Laboratory data

| composition | density [g/cm³], measured |
|---|---|
| Sr2CuF6 (P-4b2, powder) | 4.3 |